compound & method & microindentation hardness [kgf/mm²] \\
\hline
SnSb (stistaite, average of 103-127) & experiment & 115 \\